Laboratory data

formula & method & electron affinity [eV] \\
\hline
SiC (P63mc, (0001) face, 4H) & experiment & 3.1 \\
SiC (P63mc, 4H) & experiment & 3.2 \\
InP (F-43m, zinc blende) & experiment & 4.4 \\
CuInSe2 (I-42d, chalcopyrite) & experiment & 4.48 \\
Na2KSb & experiment & 1 \\
CdS (P63mc, wurtzite) & experiment & 4.5 \\
Kr (solid, near triple point) & experiment & 0.3 \\
TiO2 (I41/amd, anatase, conduction band minimum relative to vacuum) & experiment & 4.1 \\
Cs2O (n-type) & experiment & 0.4 \\
GaAs ((110) face, disordered oxygen-covered surface, in UHV) & experiment & 4 \\
Na3Sb & experiment & 2.1 \\
Kr (solid, from electron ground-state energy V0 relative to vacuum, 20 K) & experiment & 0.25 \\
SnO2 (F-doped) & experiment & 4.8 \\
Xe (Fm-3m, fcc) & experiment & 0.5 \\
InSb (F-43m, zincblende, 300 K) & experiment & 4.72 \\
AgBr & experiment & 3.5 \\
Ge (approximate, untreated surface before BaO adsorption) & experiment & 4.2 \\
SnS2 (slight surface contamination, possible band bending, 300 K) & experiment & 4.16 \\
AlSb (zincblende, 298 K) & experiment & 3.64 \\
InP (300 K) & experiment & 4.4 \\
C (monolayer, graphene) & experiment & 4.6 \\
CuSbS2 & experiment & 3.43 \\
CdS & experiment & 4.5 \\
ZnGeAs2 (I-42d, chalcopyrite) & experiment & 4.2 \\